When ZnO (P63mc, film, wurtzite, RF sputtered, PL and UV-visible spectroscopy) is measured, the optical gap is 3.26 eV.
When Zn0.96Cd0.04O (P63mc, film, wurtzite, electrodeposited, annealed at 300 C, optical transmittance) is measured, the optical gap is 3.33 eV.
Researchers measured ZnO (P63mc, film, wurtzite, direct, sol-gel spin-coated, 202 nm thick, Tauc plot) and found that its optical gap is 3.2 eV.
When AgCl (indirect exciton absorption threshold, includes emitted TA(L) phonon energy, optical absorption, 4.2 K) is measured, the optical gap is 3.26 eV.
When YbTe (Fm-3m, optical absorption) is measured, the optical gap is 1.8 eV.
When Bi7O9I3 (powder, microspheres rich in oxygen vacancies, UV-vis diffuse reflectance) is measured, the optical gap is 1.79 eV.
When Cs2AgBiBr6 is measured, the optical gap is 1.98 eV.
When V2O5 (film, direct allowed transition, magnetron sputtered, 300 K) is measured, the optical gap is 2.64 eV.
When ZnO (P63mc, film, wurtzite, annealed nanorod film on plain glass, 3 M NH4OH bath, UV-Vis reflectance Tauc plot) is measured, the optical gap is 3.24 eV.
When C (amorphous, film, tetrahedral amorphous carbon (ta-C), 80% sp3, hydrogen-free) is measured, the optical gap is 2.4 eV.
When As2Se3 (amorphous, bulk glass) is measured, the optical gap is 1.8 eV.
When CdS (film, hexagonal, annealed 1 h in air at 250 C, transmittance derivative maximum) is measured, the optical gap is 2.54 eV.